Measured properties

- Mo (for Fe, 1273 to 1623 K): diffusion prefactor D0 (experimental) 0.15 cm²/s
- U (polycrystal, β, for U, 963 to 1023 K): diffusion prefactor D0 (experimental) 0.0028 cm²/s
- NiCr2O4 (polycrystal, for Cr, 1223 to 1673 K): diffusion prefactor D0 (experimental) 0.74 cm²/s
- Th (α, fcc, for Th, 998 to 1140 K): diffusion prefactor D0 (experimental) 395 cm²/s